Measured properties

## CdTe (polycrystal)
Experimental results
bulk plasmon energy: 16.5 eV

## LiF (approximate peak position, low momentum transfer)
Experimental results
bulk plasmon energy: 25 eV

## C (amorphous, tetrahedral amorphous carbon)
Experimental results
bulk plasmon energy: 29.5 eV

## MoS2 (all 18 valence electrons, q perpendicular to c, in the basal plane)
Experimental results
bulk plasmon energy: 23 eV

## Ge
Experimental results
bulk plasmon energy: 16 eV

## Ba (film, bcc, from reflectance-derived optical constants, approximate)
Experimental results
bulk plasmon energy: 7.4 eV

## MoSe2 (all 18 valence electrons, q perpendicular to c, in the basal plane)
Experimental results
bulk plasmon energy: 22 eV

## Cs (at zero wave vector)
Experimental results
bulk plasmon energy: 2.9 eV

## Si ((100) face)
Experimental results
bulk plasmon energy: 17 eV

## LiF (small momentum transfer)
Experimental results
bulk plasmon energy: 25 eV

## HfB2
Experimental results
bulk plasmon energy: 23.5 eV

## C84 (fullerene solid, pi plasmon only)
Experimental results
bulk plasmon energy: 6 eV

## Ag (approximate value, volume plasmon seen optically)
Experimental results
bulk plasmon energy: 3.8 eV

## Se (amorphous)
Experimental results
bulk plasmon energy: 18.3 eV

## W (middle of three volume plasmons)
Experimental results
bulk plasmon energy: 15.2 eV

## Ag (energy where real permittivity is zero)
Experimental results
bulk plasmon energy: 3.8 eV

## In (film, from light emission of electron-bombarded thin film, not energy loss)
Experimental results
bulk plasmon energy: 11.8 eV

## KCl
Experimental results
bulk plasmon energy: 14 eV

## Li
Experimental results
bulk plasmon energy: 7.1 eV

## Ni ((111) face, reflection from clean surface; shifts by about 1 eV between 100 and 700 °C)
Experimental results
bulk plasmon energy: 19.1 eV

## C (graphite, higher-energy of two plasmon peaks)
Experimental results
bulk plasmon energy: 27 eV

## Ti0.88Al0.12 (P63/mmc, α (hcp))
Experimental results
bulk plasmon energy: 17.3 eV

## Cd
Experimental results
bulk plasmon energy: 9.07 eV

## Cu
Experimental results
bulk plasmon energy: 20.4 eV